Measurements on Al (99.996% pure, 293 to 573 K) yield a linear thermal expansion coefficient of 25.45 10⁻⁶/K.

Measurements on Si (293 to 673 K) yield a linear thermal expansion coefficient of 3.2 10⁻⁶/K.

Measurements on Ta (293 to 1773 K) yield a linear thermal expansion coefficient of 8 10⁻⁶/K.

By experiment, one obtains for Cu (commercial copper, typical value) a linear thermal expansion coefficient of 16.7 10⁻⁶/K.

Measurements on Al2O3 (sapphire, along c, 800 K) yield a linear thermal expansion coefficient of 8.9 10⁻⁶/K.

By experiment, one obtains for Fe2O3 (R-3c, hematite, corundum type, in the basal plane, 313 K) a linear thermal expansion coefficient of 8 10⁻⁶/K.

Measurements on FeSiO3 (orthoferrosilite, along b, 297 to 1253 K) yield a linear thermal expansion coefficient of 10.9 10⁻⁶/K.

Measurements on NdBa0.5Sr0.5Co2O5.3 (P4/mmm, ceramic, tetragonal double perovskite, mean, in air, 673 to 873 K) yield a linear thermal expansion coefficient of 25.55 10⁻⁶/K.

By experiment, one obtains for KH2PO4 (in the basal plane, 200 K) a linear thermal expansion coefficient of 22 10⁻⁶/K.

By experiment, one obtains for PbTh(VO4)2 (β, zircon type, tetragonal, along a, 298 K) a linear thermal expansion coefficient of 3.03 10⁻⁶/K.

Measurements on SiC (β, whisker, 293 to 1273 K) yield a linear thermal expansion coefficient of 4.5 10⁻⁶/K.

Measurements on HfO2 (monoclinic, 298 to 1773 K) yield a linear thermal expansion coefficient of 6.3 10⁻⁶/K.

By experiment, one obtains for La0.7Sr0.3Cr0.8Co0.2O3 (ceramic) a linear thermal expansion coefficient of 14.5 10⁻⁶/K.

Measurements on LaB6 (true coefficient, from linear fit in T over 273-973 K, 473 K) yield a linear thermal expansion coefficient of 6.19 10⁻⁶/K.

Measurements on Th (303 to 773 K) yield a linear thermal expansion coefficient of 11.9 10⁻⁶/K.

By experiment, one obtains for Bi2Te3 (in the basal plane, 100 K) a linear thermal expansion coefficient of 11 10⁻⁶/K.

By experiment, one obtains for Be3Al2Si6O18 (mean, 293 to 973 K) a linear thermal expansion coefficient of 2 10⁻⁶/K.

Measurements on Ga2Se3 (300 K) yield a linear thermal expansion coefficient of 8.99 10⁻⁶/K.

By experiment, one obtains for Mn3Cu0.5Ge0.5N (antiperovskite, approximate, x about 0.5, magnetovolume effect, 270 to 350 K) a linear thermal expansion coefficient of -20 10⁻⁶/K.

Measurements on LiNbO3 (linear term of polynomial fit, 25 C reference, along c, 298 K) yield a linear thermal expansion coefficient of 7.5 10⁻⁶/K.

Measurements on Al2O3 (ceramic, 99.5% alumina, bulk density 3.85 g/cm3, 293 to 1093 K) yield a linear thermal expansion coefficient of 8.1 10⁻⁶/K.

Measurements on FeO (cubic, 373 to 1273 K) yield a linear thermal expansion coefficient of 12.2 10⁻⁶/K.

By experiment, one obtains for BeO (323 K) a linear thermal expansion coefficient of 5 10⁻⁶/K.

By experiment, one obtains for Al2O3 (R-3c, α (sapphire), along 60° to c, 298 to 1073 K) a linear thermal expansion coefficient of 8.4 10⁻⁶/K.

By experiment, one obtains for Sb (average over crystal axes, 600 K) a linear thermal expansion coefficient of 11.8 10⁻⁶/K.

Measurements on Hf (P63/mmc, c.p.h., 600 K) yield a linear thermal expansion coefficient of 6.6 10⁻⁶/K.

By experiment, one obtains for Nb (bcc) a linear thermal expansion coefficient of 7.8 10⁻⁶/K.

Measurements on Ti (α, 293 K) yield a linear thermal expansion coefficient of 8.41 10⁻⁶/K.

By experiment, one obtains for LiAlSi3O8 (polycrystal, 293 to 1073 K) a linear thermal expansion coefficient of 0.45 10⁻⁶/K.

By experiment, one obtains for NiTi (polycrystal, 55 wt% Ni, near-equiatomic, annealed bar, 293 to 368 K) a linear thermal expansion coefficient of 10.4 10⁻⁶/K.

By experiment, one obtains for LiAlSi2O6 (spodumene, along c, 297 to 1033 K) a linear thermal expansion coefficient of 4.8 10⁻⁶/K.

By experiment, one obtains for AlN (300 K) a linear thermal expansion coefficient of 2.56 10⁻⁶/K.